Laboratory data

Experiment gives Ti2S3 (300 to 1273 K) a linear thermal expansion coefficient of 17 10⁻⁶/K.
Experiments find that Rh (293 K) has a linear thermal expansion coefficient of 8.49 10⁻⁶/K.
Experiments find that KI (313 K) has a linear thermal expansion coefficient of 42.6 10⁻⁶/K.
Experiment gives Ir (273 to 1773 K) a linear thermal expansion coefficient of 8.4 10⁻⁶/K.
Experiment gives Si a linear thermal expansion coefficient of 2.53 10⁻⁶/K.
Experiment gives AgInSe2 (I-42d, powder, chalcopyrite, along c, 301 K) a linear thermal expansion coefficient of 4.73 10⁻⁶/K.
Experiment gives C (low-temperature isotropic pyrolytic carbon) a linear thermal expansion coefficient of 5 10⁻⁶/K.
Experiment gives CdS (polycrystal, chemical vapour deposited) a linear thermal expansion coefficient of 3 10⁻⁶/K.
Experiment gives Sc (α, along a, 298 K) a linear thermal expansion coefficient of 7.6 10⁻⁶/K.
Experiment gives Zn (P63/mmc, hcp (A3), in the basal plane) a linear thermal expansion coefficient of 14.1 10⁻⁶/K.
Experiments find that Sc5Si3 (723 to 1173 K) has a linear thermal expansion coefficient of 10.7 10⁻⁶/K.
Experiments find that AlAs (300 K) has a linear thermal expansion coefficient of 4.9 10⁻⁶/K.
Experiment gives Si3N4 (ceramic, typical of reaction-bonded and hot-pressed, 298 to 1273 K) a linear thermal expansion coefficient of 3.3 10⁻⁶/K.
Experiments find that ZnS (polycrystal, 298 to 773 K) has a linear thermal expansion coefficient of 7.85 10⁻⁶/K.
Experiment gives Cu (oxygen-free high-conductivity) a linear thermal expansion coefficient of 16.7 10⁻⁶/K.
Experiments find that Pu2C3 (298 to 1273 K) has a linear thermal expansion coefficient of 14.9 10⁻⁶/K.
Experiments find that Ti (commercially pure, ASTM grade 1, 298 K) has a linear thermal expansion coefficient of 8.6 10⁻⁶/K.
Experiments find that KLiPt(CN)4(H2O)2 (along c, 295 K) has a linear thermal expansion coefficient of 150 10⁻⁶/K.
Experiments find that NaAl11O17 (P63/mmc, beta alumina, along c, 293 to 1178 K) has a linear thermal expansion coefficient of 8.3 10⁻⁶/K.
Experiments find that Au (14 K) has a linear thermal expansion coefficient of 0.78 10⁻⁶/K.
Experiments find that TaC (polycrystal, 298 to 1273 K) has a linear thermal expansion coefficient of 6.7 10⁻⁶/K.
Experiment gives Ba0.5Sr0.5Co0.8Fe0.2O3 (oxygen-deficient, O3-delta) a linear thermal expansion coefficient of 19.95 10⁻⁶/K.
Experiment gives CdTe a linear thermal expansion coefficient of 4.99 10⁻⁶/K.
Experiment gives Pb (linear, one third of volume coefficient, 600 K) a linear thermal expansion coefficient of 34.4 10⁻⁶/K.
Experiments find that BaPrCoCuO6 (double perovskite, oxygen-deficient (O6-delta), linear over whole range, 298 to 1273 K) has a linear thermal expansion coefficient of 15.2 10⁻⁶/K.
Experiments find that BeF2 (amorphous, vitreous, 293 to 473 K) has a linear thermal expansion coefficient of 6.8 10⁻⁶/K.
Experiment gives Sc2(WO4)3 (film, orthorhombic, average linear, pulsed-laser-deposited film, crystallised by annealing, 298 to 873 K) a linear thermal expansion coefficient of -3 10⁻⁶/K.
Experiments find that Cr (averaged over directions, 1000 K) has a linear thermal expansion coefficient of 10.7 10⁻⁶/K.
Experiment gives Ga2O3 (β, along c, 300 K) a linear thermal expansion coefficient of 4.2 10⁻⁶/K.
Experiments find that Au (600 K) has a linear thermal expansion coefficient of 15.4 10⁻⁶/K.
Experiment gives LiCaAlF6 (P-31c, Cr3+-doped laser crystal, along c) a linear thermal expansion coefficient of 3.6 10⁻⁶/K.
Experiments find that Fe (α, 293 to 373 K) has a linear thermal expansion coefficient of 12.3 10⁻⁶/K.